Measured properties

formula & method & density [kg/m³] \\
\hline
In (polycrystal, 400 K) & experiment & 7230 \\
SiO2 (quartz, 800 K) & experiment & 2580 \\
Li (293 K) & experiment & 534.3 \\
Na2SO4(H2O)10 (P21/c, mirabilite) & experiment & 1460 \\
Se (amorphous, 293 K) & experiment & 4280 \\
Mg2SiO4 (β-phase) & experiment & 3480 \\
W (298 K) & experiment & 19290 \\
Co (hcp, 298 K) & experiment & 8836 \\
Os (at STP) & experiment & 22570 \\
ZrSi2 & experiment & 4880 \\
Si (Czochralski-grown) & experiment & 2329 \\
Co (293 K) & experiment & 8904 \\